{"formula": "ZrIn3 (I4/mmm, ZrAl3 type (DO23), room-temperature form)", "source": "experimental", "unit cell": "a = 4.3 Å"}
{"formula": "Ti3Sn (P63/mmc, D0_19)", "source": "experimental", "unit cell": "a = 5.92 Å, c = 4.76 Å"}
{"formula": "Ca5(PO4)3F (powder, apatite, precipitated at 80 C, slightly nonstoichiometric)", "source": "experimental", "unit cell": "a = 9.398 Å, c = 6.9 Å"}
{"formula": "CdGa2Se4 (I-4)", "source": "experimental", "unit cell": "a = 5.742 Å, c = 10.73 Å"}
{"formula": "Sc2MnRh5B2 (P4/mbm, 298 K)", "source": "experimental", "unit cell": "a = 9.342 Å, c = 3.058 Å"}
{"formula": "ScRh (Pm-3m, CsCl type)", "source": "experimental", "unit cell": "a = 3.204 Å"}
{"formula": "Tl2VF5(H2O) (K2PtCl6 type)", "source": "experimental", "unit cell": "a = 8.45 Å"}
{"formula": "ZnSe", "source": "experimental", "unit cell": "a = 5.7 Å"}
{"formula": "Ho3FeB7 (Y3FeB7 type, 298 K)", "source": "experimental", "unit cell": "a = 3.369 Å"}
{"formula": "CSr2CuO5.35 (powder, M-1201 type, tetragonal, nominal starting composition, high-pressure synthesis)", "source": "experimental", "unit cell": "a = 3.898 Å, c = 7.487 Å"}
{"formula": "NiAl (Pm-3m, CsCl type)", "source": "experimental", "unit cell": "a = 2.86 Å"}
{"formula": "Rh0.364Se0.636 (Pa-3, pyrite (C2))", "source": "experimental", "unit cell": "a = 6.015 Å"}
{"formula": "K2WCl6 (Fm-3m, K2PtCl6 type)", "source": "experimental", "unit cell": "a = 9.88 Å"}
{"formula": "MnGaInO4 (rhombohedral)", "source": "experimental", "unit cell": "a = 3.338 Å, c = 26.52 Å"}
{"formula": "Hf2Cd (I4/mmm, MoSi2 type)", "source": "experimental", "unit cell": "a = 3.27 Å, c = 11.88 Å"}
{"formula": "PrFeO3 (293 K)", "source": "experimental", "unit cell": "a = 5.482 Å, b = 5.578 Å, c = 7.786 Å"}
{"formula": "YbNiB4 (YCrB4 type, 298 K)", "source": "experimental", "unit cell": "b = 11.368 Å"}
{"formula": "YbNi0.6Ge1.4 (P6/mmm, AlB2 type)", "source": "experimental", "unit cell": "a = 4.193 Å, c = 3.965 Å"}
{"formula": "NH4I (Pm-3m, CsCl type, low-temperature phase, 256 K)", "source": "experimental", "unit cell": "a = 4.37 Å"}
{"formula": "TaN0.41 (hexagonal close-packed Ta2N)", "source": "experimental", "unit cell": "a = 3.048 Å, c = 4.915 Å"}
{"formula": "KLa(WO4)2 (I41/a, H0_4 type)", "source": "experimental", "unit cell": "a = 5.45 Å, c = 12.05 Å"}
{"formula": "Rh0.286Se0.714 (Pa-3, powder, pyrite, 71.4 at.% Se, Se-rich RhSe2 phase)", "source": "experimental", "unit cell": "a = 5.985 Å"}
{"formula": "Ir0.44Ru0.56 (hP2)", "source": "experimental", "unit cell": "a = 2.718 Å, c = 4.331 Å"}
{"formula": "Al4.62Si1.37O9.68 (mullite)", "source": "experimental", "unit cell": "a = 7.549 Å, b = 7.681 Å, c = 2.884 Å"}
{"formula": "Cd2Bi2O4Br2 (I4/mmm, LiBi3O4Cl2 type)", "source": "experimental", "unit cell": "a = 3.951 Å, c = 12.65 Å"}
{"formula": "Er (P63/mmc, hcp, 293 K)", "source": "experimental", "unit cell": "a = 3.56 Å"}
{"formula": "FeO (Fm-3m, NaCl type)", "source": "experimental", "unit cell": "a = 4.309 Å"}
{"formula": "Tm (hexagonal)", "source": "experimental", "unit cell": "a = 3.537 Å, c = 5.558 Å"}
{"formula": "Ca5(PO4)3OH (hexagonal)", "source": "experimental", "unit cell": "a = 9.421 Å"}
{"formula": "CoSn (hP6)", "source": "experimental", "unit cell": "a = 5.28 Å"}
{"formula": "HfO2 (tetragonal, 2193 K)", "source": "experimental", "unit cell": "a = 5.14 Å, c = 5.288 Å"}
{"formula": "(Mn0.95Co0.05)25Si43 (P-4n2, 298 K)", "source": "experimental", "unit cell": "a = 5.516 Å, c = 108.95 Å"}